Experimental results

Pr (mean of literature values) by measurement -> work function 2.7 eV
Ta by measurement -> work function 4.33 eV
NbN (1950 K) by measurement -> work function 3.92 eV
Ag (relatively uncertain) by measurement -> work function 4.26 eV
Hf (film, polycrystalline) by measurement -> work function 3.9 eV
Al (vacuum work function) by measurement -> work function 4.25 eV
Co3O4 (film, polycrystalline) by measurement -> work function 6.3 eV
MoO3 (film) by measurement -> work function 6.69 eV
LaB6 ((100) face, Richardson work function, 1500 to 1650 K) by measurement -> work function 2.4 eV
Mo (polycrystal, from Li+ surface ionization slope, high temperature) by measurement -> work function 4.28 eV
CdS by measurement -> work function 5.01 eV
Eu2O3 (apparent (Richardson) work function) by measurement -> work function 2.48 eV
Ta by measurement -> work function 4.19 eV
Rh by measurement -> work function 4.6 eV
CuAlO2 (amorphous, film, magnetron-sputtered, 15 nm thick) by measurement -> work function 5.2 eV
Pt by measurement -> work function 5.27 eV
Au by measurement -> work function 5.06 eV
TiO2 (film, bare electron transport layer) by measurement -> work function 4.21 eV
Zn (mean of literature values) by measurement -> work function 4.27 eV
W ((112) face, Richardson plot slope) by measurement -> work function 4.65 eV
HoB6 (thermionic) by measurement -> work function 3.42 eV
W ((111) face) by measurement -> work function 4.36 eV
Pt (vacuum work function) by measurement -> work function 5.6 eV
CuO by measurement -> work function 5.34 eV
Zn by measurement -> work function 4.3 eV
ZnO ((10-10) face, low temperature, flat band) by measurement -> work function 4.05 eV
Pr (P63/mmc, hexagonal (A3)) by measurement -> work function 2.7 eV
TiO2 (effective thermionic work function at T, 2000 K) by measurement -> work function 4.7 eV
Fe (mean of literature values) by measurement -> work function 4.36 eV
W ((334) face) by measurement -> work function 4.62 eV
Zn ((0001) face) by measurement -> work function 4.26 eV
Si ((111) face, cleaved 2x1 surface) by measurement -> work function 4.83 eV